Laboratory data

Experiments find that CdGd2S4 (I-43d, Th3P4 type) has a density of 5.82 g/cm³.
Experiments find that CuBr (F-43m, sphalerite) has a density of 5.06 g/cm³.
Experiments find that Cs2Fe(SO4)2(H2O)6 (monoclinic, 293 K) has a density of 2.791 g/cm³.
Experiment gives U (β, tetragonal, 993 K) a density of 18.11 g/cm³.
Experiment gives BaAl2Si3O10(H2O)4 (P21212, edingtonite) a density of 2.777 g/cm³.
Experiments find that Si3N4 (P31c, α, theoretical (X-ray) density) has a density of 3.186 g/cm³.
Experiments find that Ag(NH3)2ReO4 (monoclinic) has a density of 3.901 g/cm³.
Experiment gives CaCO3 (hexagonal) a density of 2.71 g/cm³.
Experiment gives AlCl3(H2O)6 (chloraluminite, from X-ray cell) a density of 1.666 g/cm³.
Experiments find that Fe (polycrystal, electrolytic iron, cast and annealed) has a density of 7.87 g/cm³.
Experiment gives Cu2.93Ba6Sn4.4S16 (cubic, calculated from X-ray cell) a density of 4.427 g/cm³.
Experiments find that Ca7.97Mg9.47Fe0.56P12O48 (C2/c, powder, stanfieldite, calculated from X-ray cell) has a density of 2.988 g/cm³.
Experiment gives Cu6PbO8 (Fm-3m, murdochite, calculated from unit cell) a density of 6.1 g/cm³.
Experiments find that B (α, rhombohedral, 298 K) has a density of 2.466 g/cm³.
Experiment gives Tl (printed as specific gravity) a density of 11.85 g/cm³.
Experiment gives B2S3 a density of 1.93 g/cm³.
Experiments find that Cd (hexagonal, 300 K) has a density of 8.69 g/cm³.
Experiment gives Li4MgGe2S7 (monoclinic, calculated from X-ray cell) a density of 2.446 g/cm³.
Experiments find that IrPSe (pyrite type, ordered, 298 K) has a density of 10.3 g/cm³.
Experiments find that (Na2O)0.30(B2O3)0.70 (amorphous, annealed glass, batch composition) has a density of 2.34 g/cm³.
Experiments find that BaTiO3 (HT phase) has a density of 6.1 g/cm³.
Experiment gives Y2S3 (monoclinic) a density of 3.86 g/cm³.
Experiments find that AuCN (P6mm, hexagonal) has a density of 7.14 g/cm³.
Experiment gives GaAs (given as specific gravity, 298 K) a density of 5.3161 g/cm³.